Reported measurements

KGd(WO4)2 (monoclinic phase is a low-temperature phase) by measurement -> melting point 1080 °C
BrCl (solid, equilibrium temperature, liquid partly dissociated into Br2 and Cl2) by measurement -> melting point -66 °C
Pt0.947W0.053 (liquidus temperature) by measurement -> melting point 1840 °C
TiO2 (P42/mnm, rutile) by measurement -> melting point 1820 °C
YAlO3 (Pnma, perovskite) by measurement -> melting point 1880 °C
Pt by measurement -> melting point 1770 °C
BaWO4 by measurement -> melting point 1480 °C
V (bcc) by measurement -> melting point 1900 °C